formula, source, formation enthalpy [kJ/mol]
KHCO3 (monoclinic), measured, -966
RuSe2 (298 K), measured, -175
MgO (298.15 K), measured, -602
Pt4Pu (298 K), measured, -245